Measured properties

[experimental] Ba0.7La0.3Zn0.4333Nb0.5667O3 (ceramic, microwave frequency): static permittivity = 44.7